| composition | bond length [Å], experimental |
|---|---|
| RbMnF4 (long equatorial bond, first Mn site, for Mn-F, 9.6 K) | 2.108 |
| CuInO2 (R-3m, delafossite, for Cu-O) | 1.845 |
| La0.9Sr0.1FeO3 (La-O1 bond, for La-O) | 2.4988 |
| Gd2IC (P63/mmc, for Gd-I) | 3.259 |
| Ca5Si2O7(CO3)2 (mean over SiO4 tetrahedra, for Si-O) | 1.624 |
| YbH2 (for Yb-H) | 2.32 |
| SnWO4 (shortest of distorted octahedron, for W-O) | 1.8 |
| BeO (P63mc, wurtzite, one of two inequivalent bonds, for Be-O) | 1.659 |
| SiO2 (same in the different forms of silica, for Si-O) | 1.61 |
| La0.7Sr0.3Mn0.9Fe0.1O3 (R-3c, for Mn-O, 298 K) | 1.9568 |
| As2O3 (claudetite, mean of 3 bonds, first As site, for As-O) | 1.788 |
| Cs2Hg3Se4 (Ibam, high-pressure phase, Ibam, two-coordinate Hg2 site, for Hg-Se) | 2.46 |